Measured properties

By experiment, one obtains for C (Fd-3m, diamond, natural) a density of 3.5 g/cm³.

Measurements on PuH2 (Fm-3m, CaF2 type) yield a density of 10.4 g/cm³.

By experiment, one obtains for CaAl2Si2O7(OH)2(H2O) (lawsonite, printed as specific gravity) a density of 3.09 g/cm³.

Measurements on NiOOH (β) yield a density of 4.68 g/cm³.

Measurements on As2S3 (orpiment, specific gravity of mineral) yield a density of 3.49 g/cm³.

Measurements on Al2O3 (R-3c, corundum, ruby) yield a density of 3.99 g/cm³.

Measurements on BaZr2F10 (α) yield a density of 4.35 g/cm³.

By experiment, one obtains for MgEr6Ge2S14 (hexagonal, X-ray density) a density of 5.706 g/cm³.